By experiment, one obtains for Cu2CeSe3 (conductivity and diffuse reflection) a band gap of 0.22 eV. By experiment, one obtains for CsZnErTe3 (orthorhombic, approximate) a band gap of 2.12 eV.